{"formula": "CaS5(CaS2O3)(Ca(OH)2)6(H2O)20 (P21/c, bazhenovite)", "source": "measured", "density [g/cm³]": 1.83}
{"formula": "Ca6(Si2O7)(OH)6 (P3, jaffeite, X-ray density)", "source": "measured", "density [g/cm³]": 2.593}
{"formula": "Mn3Al2(SiO4)3 (spessartine, natural gem mineral)", "source": "measured", "density [g/cm³]": 4.15}
{"formula": "As2O3 (claudetite (monoclinic))", "source": "measured", "density [g/cm³]": 4.23}